By experiment, one obtains for Ni2SiO4 (powder, olivine) a unit cell of a = 4.728 Å, b = 10.121 Å, c = 5.916 Å.

By experiment, one obtains for GaAs (arsenic-rich, undoped, not facet-grown, 298 K) a unit cell of a = 5.654 Å.

By experiment, one obtains for BaTiO3 (orthorhombic, phase stable -80 to 0 C) a unit cell of a = 5.682 Å, b = 5.669 Å, c = 3.99 Å.

Measurements on La0.8Li0.2MnO3 (ceramic, orthorhombic, nominal composition, sintered at 1100 C) yield a unit cell of a = 5.487 Å, b = 5.521 Å, c = 7.774 Å.

Measurements on Li3As (P63/mmc, Na3As type) yield a unit cell of a = 4.377 Å, c = 7.801 Å.

By experiment, one obtains for KNO3 (niter) a unit cell of a = 5.43 Å, b = 9.19 Å, c = 6.46 Å.

By experiment, one obtains for PdP2 (I-centred cell setting (I2/a)) a unit cell of a = 6.207 Å, b = 5.857 Å, c = 5.874 Å.

By experiment, one obtains for ZrSe2 (P-3m1, CdI2 type) a unit cell of c = 6.131 Å.